Researchers measured Al (fcc) and found that its heat of fusion is 10.676 kJ/mol.